Laboratory data

compound	diffusion prefactor D0 (lab-measured) [cm²/s]
SiO2 (amorphous, film, first of two listed data sets, for Au)	8.2e-10
Nb (Im-3m, bcc, low-temperature term of two-exponential fit, for Nb)	0.008
U0.9Zr0.1 (polycrystal, for U, 1073 to 1313 K)	0.00013
Cu (for Mn, 972 to 1253 K)	1
Zr0.9016Nb0.0984 (for Zr, 1173 to 1473 K)	0.0004
Fe (Fm-3m, γ, fcc, for Co)	1.2
Fe (for Be, 1373 to 1623 K)	0.1
Si (interstitial diffusion, intrinsic Si, for Ni, 1073 to 1573 K)	0.002
TiO2 (P42/mnm, rutile, for Ti, along c, 1470 to 1783 K)	0.046
Ge (Fd-3m, diamond, intrinsic, for Ge, 1039 to 1201 K)	7.8
Ni0.97S (for S, in the basal plane, 1073 to 1153 K)	2200000
Si (indium-rich implanted layers, for In)	0.79